Laboratory data

## Sb (rhombohedral, along c, 293 K)
Experimental results
resistivity: 35.6 μΩ cm

## Fe83B17 (amorphous, metallic glass, 298 K)
Experimental results
resistivity: 120 μΩ cm

## PtSi (film, electron-beam reacted thin film, about 1670 A)
Experimental results
resistivity: 27.9 μΩ cm

## Ni0.9Co0.1 (solid solution, 10 at.% solute, 273 K)
Experimental results
resistivity: 10 μΩ cm

## Pt0.826Rh0.174 (10 wt% Rh, 1673 K)
Experimental results
resistivity: 55.3 μΩ cm

## Cu0.9940Pd0.0060 (273 K)
Experimental results
resistivity: 2.1 μΩ cm

## Na0.057Pb0.943 (573 K)
Experimental results
resistivity: 71.4 μΩ cm

## Y (hexagonal, 300 K)
Experimental results
resistivity: 60.2 μΩ cm